Experimental results

| compound | refractive index, experimental |
|---|---|
| GaN (at 500 nm, hexagonal, in the basal plane, 298 K) | 2.44 |
| Mg3(PO4)2(H2O)8 (C2/c, at 589 nm, bobierrite, greatest principal value) | 1.543 |
| CaF2 (Fm-3m, at 589 nm, fluorite, natural green gem) | 1.438 |
| Ca4Si6O15(OH)2(H2O)3 (at 589 nm, gyrolite, natural mineral, about 2% Al2O3, in the basal plane) | 1.545 |
| Ca5(PO4)3Cl (at 589 nm, chlorapatite, synthetic crystal, in the basal plane) | 1.6684 |
| Ca4Mg(AsO3OH)2(AsO4)2(H2O)11 (P-1, at 589 nm, picropharmacolite, middle principal value) | 1.632 |
| NaGaOCO3(H2O) (at 589 nm, least principal value) | 1.53 |
| BeO (film, at 550 nm, evaporated film) | 1.72 |
| Na6TiH2Si6O18 (at 589 nm, kazakovite) | 1.648 |
| H2O (at 589 nm, hexagonal ice, in the basal plane, 269.55 K) | 1.3091 |
| Bi12GeO20 (at 510 nm, body-centred cubic, 298 K) | 2.55 |
| K2Pt(NO2)3Cl3 (isomer with one NO2-Cl trans pair, greatest principal value) | 1.791 |
| MgF2 (film, coating material) | 1.38 |
| LiNbO3 (at 633 nm, trigonal) | 2.286 |
| CaMn(CO3)2 (R-3, at 589 nm, kutnahorite, in the basal plane) | 1.73 |
| ZnS (at 589 nm, along c) | 2.378 |
| Al (at 516.6 nm) | 0.826 |
| HfO2 (film, crystalline sol-gel coating) | 2.04 |
| CaSiO3 (at 589 nm, β, wollastonite, least principal value) | 1.616 |
| Na0.482Ca0.518Al1.518Si2.482O8 (at 589 nm, plagioclase (labradorite), low-temperature, least principal value) | 1.5547 |
| La2(SO4)3(H2O)9 (hexagonal, single value listed) | 1.564 |
| Ba2NaNb5O15 (at 532 nm, greatest principal value) | 2.373 |
| K3.676Na0.286Ca0.099Al4.254Fe0.014Si11.759O32 (at 589 nm, orthoclase, natural mineral, least principal value) | 1.5188 |
| Al2O3 (film, native oxide on evaporated aluminium) | 1.7 |
| SiO2 (P42/mnm, at 589 nm, stishovite, synthetic, along c) | 1.826 |
| Co (at 12398 nm, in the basal plane) | 5.83 |
| KCl (Fm-3m, at 1600 nm, sylvite, relative to air, 293 K) | 1.4762 |
| LiInSe2 (at 600 nm, as-grown crystal, n_Z, greatest principal value) | 2.4758 |
| CaTiO3 (at 589 nm, perovskite, approximate, pure material, mean value) | 2.38 |
| MgSO3(H2O)6 (at 589 nm, hexagonal, in the basal plane) | 1.511 |
| NaAlSi3O8 (albite, natural, Ab99.5 An0.5, greatest principal value) | 1.5386 |
| K5Nd(SO4)4 (at 488 nm, greatest principal value) | 1.59 |